Reported measurements

compound & method & Curie temperature [K] \\
\hline
CoMn2O4 (I41/amd, tetragonally distorted spinel (hausmannite type)) & experiment & 100 \\
GdCoAl (P63/mmc, C14) & experiment & 116 \\
LaFe11.4Si1.6 (first-order transition) & experiment & 208 \\
Gd (second-order transition) & experiment & 294 \\